Measured properties

## Cu (mean over range, 273 to 373 K)
Measured results
heat capacity: 24.8 J/(mol K)

## Mg (mean over range, 293 to 373 K)
Measured results
heat capacity: 25 J/(mol K)